Measured properties

compound	Néel temperature (experimental) [°C]
FeOOH (goethite, α, orthorhombic)	120
FeOOH (goethite (α), natural crystal, from extrapolated susceptibilities)	120
Fe2O3 (hematite (α), canted antiferromagnet)	675